- Hg3Te2Br2 (cubic): unit cell (experimental) a = 9.53 Å
- NaCl (fcc): unit cell (experimental) a = 5.63 Å
- Eu (293 K): unit cell (experimental) a = 4.58 Å
- LiFePO4 (olivine, Pnma setting): unit cell (experimental) a = 10.32 Å, b = 6.01 Å, c = 4.69 Å
- (NH4)4NaFe2(SO4)4Cl(OH)2 (I41/acd, adranosite-(Fe)): unit cell (experimental) a = 18.26 Å, c = 11.56 Å
- Na2Mg3Al2Si8O22(OH)2 (glaucophane II, 298 K): unit cell (experimental) b = 17.7 Å, c = 5.28 Å
- SnTe (Fm-3m, NaCl type, tin-saturated): unit cell (experimental) a = 6.33 Å
- S (R-3, rhombohedral): unit cell (experimental) a = 10.9 Å, c = 4.27 Å